- Xe (solid): density (measured) 3560 kg/m³
- Ca5(SiO4)2(CO3) (P21/c, spurrite): density (measured) 3020 kg/m³
- HgO (trigonal, P3(1,2)21): density (measured) 11000 kg/m³
- SrFe12O19 (P63/mmc, magnetoplumbite, theoretical density from unit cell, 298 K): density (measured) 5130 kg/m³
- Cr (300 K): density (measured) 7160 kg/m³
- NH4NO3 (Pnma, G0_10 orthorhombic, phase stable 32.1 to 84.2 C): density (measured) 1660 kg/m³
- TiB2 (ceramic, hot pressed): density (measured) 4500 kg/m³
- SiO2 (amorphous, fused quartz, typical approximate value): density (measured) 2200 kg/m³